Measurements on NaCl (adiabatic modulus) yield a pressure derivative of the bulk modulus of 5.3.
By experiment, one obtains for MgO (298 K) a pressure derivative of the bulk modulus of 4.3.
By experiment, one obtains for GeS a pressure derivative of the bulk modulus of 5.
By experiment, one obtains for Fe3C (Pnma, cementite, orthorhombic, from 0-73 GPa compression fit, 300 K) a pressure derivative of the bulk modulus of 5.2.
By experiment, one obtains for SiO2 (quartz) a pressure derivative of the bulk modulus of 6.3.
By experiment, one obtains for NaF (6-coordinated) a pressure derivative of the bulk modulus of 4.9.
Measurements on HgTe (4-coordinate) yield a pressure derivative of the bulk modulus of 2.1.
Measurements on MnF2 (P42/mnm, rutile) yield a pressure derivative of the bulk modulus of 4.2.
By experiment, one obtains for CdTe a pressure derivative of the bulk modulus of 6.
Measurements on Al (adiabatic modulus, isothermal pressure derivative, 223 K) yield a pressure derivative of the bulk modulus of 4.8.
By experiment, one obtains for TlS (R-3m, polycrystal, α-NaFeO2 type (TlS II), 298 K) a pressure derivative of the bulk modulus of 4.5.
By experiment, one obtains for Cu (isothermal) a pressure derivative of the bulk modulus of 5.5.
By experiment, one obtains for Be a pressure derivative of the bulk modulus of 3.6.
Measurements on KF (Fm-3m, NaCl structure, adiabatic, dB_S/dP, 298 K) yield a pressure derivative of the bulk modulus of 5.3.
By experiment, one obtains for Mg48Si34O85(OH)62 (antigorite, Birch-Murnaghan fit) a pressure derivative of the bulk modulus of 6.1.
By experiment, one obtains for K a pressure derivative of the bulk modulus of 4.
Measurements on BAs (F-43m, zincblende) yield a pressure derivative of the bulk modulus of 3.9.
By experiment, one obtains for MgO (Fm-3m, polycrystal, periclase, adiabatic modulus, 307.6 K) a pressure derivative of the bulk modulus of 3.9.
Measurements on Al2SiO5 (Pnma, sillimanite, uncertainty 3) yield a pressure derivative of the bulk modulus of 4.
By experiment, one obtains for BaO (6-coordinate) a pressure derivative of the bulk modulus of 5.7.
By experiment, one obtains for LiF a pressure derivative of the bulk modulus of 5.2.
By experiment, one obtains for Al2O3 (0-1.0 GPa) a pressure derivative of the bulk modulus of 4.3.
By experiment, one obtains for U (Cmcm, α) a pressure derivative of the bulk modulus of 6.2.
Measurements on Ne (solid) yield a pressure derivative of the bulk modulus of 8.4.
By experiment, one obtains for P (Pm-3m, powder, simple cubic, high-pressure phase, extrapolated to zero pressure) a pressure derivative of the bulk modulus of 2.1.
By experiment, one obtains for NaCl (halite, isothermal) a pressure derivative of the bulk modulus of 3.9.
By experiment, one obtains for UO2 (uraninite) a pressure derivative of the bulk modulus of 7.2.
Measurements on (Mg0.91Fe0.09)2SiO4 (Fd-3m, ringwoodite, isothermal, thermal-pressure fit, bulk modulus fixed at 187 GPa) yield a pressure derivative of the bulk modulus of 4.3.
Measurements on UO2 (Fm-3m, fluorite, adiabatic bulk modulus, 296 K) yield a pressure derivative of the bulk modulus of 4.7.
By experiment, one obtains for NH4Al(SO4)2(H2O)12 (cubic, adiabatic modulus, 298 K) a pressure derivative of the bulk modulus of 1.5.
Measurements on Ne (solid, 4 K) yield a pressure derivative of the bulk modulus of 9.2.
Measurements on Al yield a pressure derivative of the bulk modulus of 5.2.